Reported measurements

- CdTe (ceramic, at 5000 nm): refractive index (measured) 2.7